Experimental results

OsSe2 (Pa-3, pyrite type, for Se-Se) by measurement -> bond length 2.4 Å
Zn (for Zn-Zn) by measurement -> bond length 2.7 Å
Tm (to 6 neighbours in adjacent layers, for Tm-Tm, 298 K) by measurement -> bond length 3.4 Å
Y2O3 (for Y-O) by measurement -> bond length 2.3 Å
GeO2 (amorphous, mean, for Ge-O) by measurement -> bond length 1.7 Å
XeAsF7 (average in AsF6- of XeF+ salt, for As-F) by measurement -> bond length 1.7 Å
Ag2CrO4 (Pnma, shortest Ag-O distance, for Ag-O) by measurement -> bond length 2.3 Å
ZnO2 (Pa-3, pyrite type, for Zn-O) by measurement -> bond length 2.1 Å
CuBr (tetrahedrally coordinated structure, for Cu-Br) by measurement -> bond length 2.5 Å
AgMo6Se8 (rhombohedral, intracluster d2, shorter Mo-Mo bond in Mo6 octahedron, for Mo-Mo) by measurement -> bond length 2.7 Å
Mn3SnC (cubic, low temperature, shorter bonds, 0.67 of distribution, for Mn-Mn) by measurement -> bond length 2.8 Å
Fe (Fm-3m, fcc, high-temperature phase, for Fe-Fe) by measurement -> bond length 2.6 Å
SmTaO4 (P2/c, monoclinic, shortest of three Ta-O distances, for Ta-O) by measurement -> bond length 1.9 Å
Hf (α, hcp, for Hf-Hf, 297 K) by measurement -> bond length 3.1 Å
KMnO4 (mean metal-ligand distance, 4-coordinate, for Mn-O) by measurement -> bond length 1.6 Å
SnMo6S8 (rhombohedral, intracluster d1, longer Mo-Mo bond in Mo6 octahedron, for Mo-Mo) by measurement -> bond length 2.7 Å
Sr3Li4Sb4 (Immm, for Sb-Sb) by measurement -> bond length 2.8 Å
Li12Si7 (Pnma, for Si-Si) by measurement -> bond length 2.4 Å
U (Cmcm, α, for U-U) by measurement -> bond length 2.8 Å
SeF3Nb2F11 (shortest of three short Se-F bonds in the SeF3 cation, for Se-F) by measurement -> bond length 1.6 Å
TiFeSi (Ima2, ordered Fe2P-type superstructure, orthorhombic, shortest Fe-Si distance, for Fe-Si) by measurement -> bond length 2.3 Å
Ca5(CrO4)3OH (apatite structure, Cr(V), tetrahedral, for Cr-O) by measurement -> bond length 1.7 Å
Sb2Se3 (Pnma, Sb2Se3 type, shortest of several unequal distances, for Sb-Se) by measurement -> bond length 2.6 Å
Gd3Al5O12 (garnet, tetrahedral Al site, for Al-O) by measurement -> bond length 1.8 Å